Researchers measured Ti0.95V0.05 (polycrystal, for U, 1173 to 1673 K) and found that its activation energy of diffusion is 172 kJ/mol.
When Al2O3 (R-3c, corundum, for D, along c, 1273 to 1373 K) is measured, the activation energy of diffusion is 437 kJ/mol.
Researchers measured NaCl (for Na) and found that its activation energy of diffusion is 217 kJ/mol.
When Mg (for Mg, in the basal plane) is measured, the activation energy of diffusion is 136 kJ/mol.
Researchers measured Ca5(PO4)3Cl (chlorapatite, 3He, natural meteoritic sample, proton-bombarded, for He) and found that its activation energy of diffusion is 109 kJ/mol.
When BeO (for C) is measured, the activation energy of diffusion is 253 kJ/mol.
Researchers measured UO2.10 (polycrystal, for O, 773 to 1073 K) and found that its activation energy of diffusion is 90 kJ/mol.
When Ag0.876In0.124 (for In, 773 to 1173 K) is measured, the activation energy of diffusion is 161 kJ/mol.
When U (beta, for H, 971 to 1023 K) is measured, the activation energy of diffusion is 15 kJ/mol.
When Ti (interstitial H, Ti-0.15% H, for H, 273 K) is measured, the activation energy of diffusion is 63 kJ/mol.
When Zr (β, high-energy term of two-exponential fit, for U, 1223 to 1773 K) is measured, the activation energy of diffusion is 243 kJ/mol.
When Sn (for Cd, in the basal plane, 463 to 498 K) is measured, the activation energy of diffusion is 115 kJ/mol.
When Al (chemical interdiffusion, 0-0.2 mol% Cu, for Cu, 778 to 908 K) is measured, the activation energy of diffusion is 130 kJ/mol.
When Al0.99Mg0.01 (interdiffusion, for Mg, 690 to 818 K) is measured, the activation energy of diffusion is 124 kJ/mol.
When Cu (polycrystal, for As, 1083 to 1348 K) is measured, the activation energy of diffusion is 176 kJ/mol.
Researchers measured Ni3Al (Pm-3m, L1_2, for Ni) and found that its activation energy of diffusion is 303 kJ/mol.
When Pb (fcc, for Pb) is measured, the activation energy of diffusion is 102 kJ/mol.
When MgO (for Y, 1673 to 2033 K) is measured, the activation energy of diffusion is 299 kJ/mol.
When Ag (for Sb, 741 to 1215 K) is measured, the activation energy of diffusion is 160 kJ/mol.
When Zr (β, impurity diffusion, interdiffusion coefficients extrapolated to zero Al, for Al, 1203 to 1323 K) is measured, the activation energy of diffusion is 220 kJ/mol.
Researchers measured Fe (Fm-3m, polycrystal, γ, for V, 1210 to 1607 K) and found that its activation energy of diffusion is 274 kJ/mol.
When Pb0.257Tl0.743 (for Pb, 480 to 504 K) is measured, the activation energy of diffusion is 112 kJ/mol.
Researchers measured Fe (bcc, for O) and found that its activation energy of diffusion is 98 kJ/mol.
When Sc2O3 (for O, 1379 to 1571 K) is measured, the activation energy of diffusion is 160 kJ/mol.